Experimental results

Ca4Al2Fe2O10 (incongruent) | experimental | melting point 1415 °C
Sn(NO3)4 | experimental | melting point 91 °C
Tl2O3 | experimental | melting point 834 °C
TlBi2 | experimental | melting point 213 °C
NH4SO3NH2 | experimental | melting point 135 °C
Ir (cubic) | experimental | melting point 2446 °C
Nb | experimental | melting point 2485 °C
PtAl2 (Fm-3m, CaF2 type) | experimental | melting point 1414 °C
SnBr2I2 | experimental | melting point 50 °C
K3Bi2 | experimental | melting point 420 °C
Ti2O3 (β, congruent) | experimental | melting point 1842 °C
Al6Si2O13 (mullite, congruent) | experimental | melting point 1890 °C